Laboratory data

Experiment gives ZnTe (F-43m, zincblende, 300 K) a linear thermal expansion coefficient of 8.2 10⁻⁶/K.